Reported measurements

Experiment gives BaSO4 (Pnma, barite, mean of 4 distances, for S-O) a bond length of 1.478 Å.
Experiment gives PCl5 (in PCl6- octahedron, P(2)-Cl(1) and P(2)-Cl(2), for P-Cl) a bond length of 2.08 Å.
Experiment gives AuF3 (P6122, AuF3 type, hexagonal, terminal F, for Au-F) a bond length of 1.91 Å.
Experiment gives UO2(NO3)2(H2O)6 (water H2O(8), second H, for O-H) a bond length of 0.932 Å.
Experiments find that Li7Ge2 (Cmmm, for Ge-Ge) has a bond length of 2.62 Å.
Experiment gives Na5Al3F14 (chiolite, average, first of two values listed, for Al-F) a bond length of 1.85 Å.
Experiment gives U (α, shortest U-U distance, for U-U) a bond length of 2.76 Å.
Experiment gives N2H6Cl2 (Pa-3, for N-N) a bond length of 1.42 Å.
Experiments find that H3BO3 (P-1, for B-O, 105 K) has a bond length of 1.368 Å.
Experiments find that NH4Co(NH3)2(NO2)4 (to nitro nitrogen, trans-diammine, for Co-N) has a bond length of 1.96 Å.
Experiment gives NaCuO2 (for Cu-O) a bond length of 1.85 Å.
Experiments find that (NH4)2SO4 (Pna21, ferroelectric, N(2)-H(6), low temperature, for N-H) has a bond length of 0.99 Å.
Experiment gives BaZnSiO4 (P6322, hexagonal, mean for nine-coordinated Ba(1) site, for Ba-O) a bond length of 2.88 Å.
Experiment gives Al0.015V0.985O2 (M2 (monoclinic), average, V(2) site, for V-O) a bond length of 1.946 Å.
Experiments find that CuSbS2 (Pnma, wolfsbergite, for Sb-S) has a bond length of 2.44 Å.
Experiment gives Fe (Fm-3m, fcc, for Fe-Fe, 1223 K) a bond length of 2.585 Å.
Experiment gives BaFCl (for Ba-F) a bond length of 2.649 Å.
Experiments find that Cu2O (cuprite, for Cu-O) has a bond length of 1.84 Å.
Experiment gives NiS (R3m, millerite, to apex of NiS5 square pyramid, for Ni-S) a bond length of 2.26 Å.
Experiments find that CuF2 (monoclinic distorted rutile, four short equatorial bonds, for Cu-F) has a bond length of 1.93 Å.